Measurements on Gd2O3 (theoretical density) yield a density of 7.41 g/cm³.
Measurements on Fe (bcc, marked variable, 298 K) yield a density of 7.86 g/cm³.